Experimental results

SiO2 (amorphous, film, used for cooling from high-temperature anneal to room temperature) | experimental | linear thermal expansion coefficient 0.54 10⁻⁶/K
Al6Si2O13 (mullite, sintered mullite, along b) | experimental | linear thermal expansion coefficient 7 10⁻⁶/K
Al (99.99% pure, annealed, 293 to 373 K) | experimental | linear thermal expansion coefficient 24 10⁻⁶/K
BaTiO3 (ceramic, tetragonal, below Tc) | experimental | linear thermal expansion coefficient 6.5 10⁻⁶/K
Si3N4 (ceramic, gas pressure sintered with alumina and yttria additions, glassy grain boundary phase, 298 to 1073 K) | experimental | linear thermal expansion coefficient 2.8 10⁻⁶/K
Ir (powder, 611 K) | experimental | linear thermal expansion coefficient 7.1 10⁻⁶/K
CaZr4P6O24 (along c) | experimental | linear thermal expansion coefficient 9.9 10⁻⁶/K
Ti (commercially pure, grade 2, 298 K) | experimental | linear thermal expansion coefficient 8.6 10⁻⁶/K
RbI (Fm-3m, rock-salt, 6.64 K) | experimental | linear thermal expansion coefficient -0.039 10⁻⁶/K
Pu (α, within the phase's stability range) | experimental | linear thermal expansion coefficient 48 10⁻⁶/K
Y2O3 (300 K) | experimental | linear thermal expansion coefficient 6.6 10⁻⁶/K
Pu (298 K) | experimental | linear thermal expansion coefficient 55 10⁻⁶/K
ZrSiO4 (I41/amd, zircon, mean, 298 to 1273 K) | experimental | linear thermal expansion coefficient 4.5 10⁻⁶/K
SiO2 (tridymite, mean linear, 293 to 873 K) | experimental | linear thermal expansion coefficient 14 10⁻⁶/K
FeS (293 to 1273 K) | experimental | linear thermal expansion coefficient 22 10⁻⁶/K
LaBa0.5Sr0.5Co2O5 (ceramic, A-site ordered double perovskite, tetragonal, oxygen content 5+delta, includes expansion from oxygen loss, 303 to 1123 K) | experimental | linear thermal expansion coefficient 26 10⁻⁶/K
ZrC (Fm-3m, NaCl type, 298 to 1073 K) | experimental | linear thermal expansion coefficient 6.7 10⁻⁶/K
Cu (electrolytic tough pitch, commercial purity) | experimental | linear thermal expansion coefficient 18 10⁻⁶/K
Si3N4 (ceramic, commercial substrate grade) | experimental | linear thermal expansion coefficient 3 10⁻⁶/K
Ni (99.0% min purity, 293 to 773 K) | experimental | linear thermal expansion coefficient 15 10⁻⁶/K
Cr2N (hexagonal) | experimental | linear thermal expansion coefficient 9.4 10⁻⁶/K
BN (ceramic, hexagonal, hot-pressed, perpendicular to pressing direction, 973 K) | experimental | linear thermal expansion coefficient 0.89 10⁻⁶/K
GeTe (along perpendicular to [111]) | experimental | linear thermal expansion coefficient 19 10⁻⁶/K
Al0.9955Zr0.0045 (polycrystal, rapidly quenched foil, 1.5 wt% Zr, 423 K) | experimental | linear thermal expansion coefficient 22 10⁻⁶/K